formula	refractive index (measured)
Lu2O3 (at 589 nm, B-type, only one index listed)	1.99
MgF2 (film, at 550 nm, evaporated film, substrate at 300 °C, packing density 0.98)	1.39